Reported measurements

Q: What band gap has been measured for GaN (film, band-edge PL peak, undoped thick layer, photoluminescence, 298 K)?
A: 3.42 eV.

Q: What band gap has been measured for InP (cubic (Td), direct)?
A: 1.4 eV.

Task: give the experimental result for SiC (P63mc, 6H, 300 K).
Answer: band gap 3.08 eV

Task: give the experimental result for Ag2Te.
Answer: band gap 0.06 eV

Task: give the experimental result for AlAs (approximate value).
Answer: band gap 2.1 eV

Task: give the experimental result for Al0.52In0.48P (zincblende, indirect).
Answer: band gap 2.31 eV

Task: give the experimental result for CsGaGeSnSe6.
Answer: band gap 2.03 eV

Task: give the experimental result for Ga2O3 (monoclinic).
Answer: band gap 4.9 eV